Reported measurements

Mn2.1Mg0.3Al0.6O4 (I41/amd, tetragonal spinel, from susceptibility at 80-340 K) | measured | Curie-Weiss temperature -313 K